According to lab measurements, Ca5Si6O16(OH)2(H2O)2 (at 589 nm, riversideite, least principal value) has a refractive index of 1.6.

In the laboratory, NH4H2PO4 (at 546 nm, tetragonal, along c, 298 K) shows a refractive index of 1.481.

According to lab measurements, FeOOH (at 589 nm, γ, lepidocrocite, least principal value) has a refractive index of 1.94.

In the laboratory, BaMgF4 (at 530 nm, along b) shows a refractive index of 1.45.

In the laboratory, NaAlSi3O8 (at 589 nm, analbite, middle principal value) shows a refractive index of 1.533.

In the laboratory, YF3 (film, infrared) shows a refractive index of 1.37.

In the laboratory, CaCO3 (Pnma, at 643 nm, aragonite, greatest principal value, 291 K) shows a refractive index of 1.6824.

In the laboratory, CaAl12O19 (at 589 nm, in the basal plane) shows a refractive index of 1.758.

In the laboratory, CsTm(SO4)2(H2O)4 (P21/c, at 435 nm, greatest principal value) shows a refractive index of 1.564.

In the laboratory, C (at 488 nm, graphite, in the basal plane) shows a refractive index of 2.65.

In the laboratory, Ca2Al2FeOH(SiO4)3 (at 589 nm, epidote, greatest principal value) shows a refractive index of 1.765.

According to lab measurements, CuSeO3(H2O)2 (at 589 nm, chalcomenite) has a refractive index of 1.732.